Measured properties

## Cu2.5Ag9Pb41Sb36.5As7S112 (sardashtite)
Experimental results
monoclinic angle β: 90.185 °

## Zr(HPO4)2(H2O) (α-ZrP, monoclinic layered)
Experimental results
monoclinic angle β: 111.38 °

## Cu3(OH)2(CO3)2 (azurite)
Experimental results
monoclinic angle β: 92.43 °

## TlGaSe2 (monoclinic)
Experimental results
monoclinic angle β: 100 °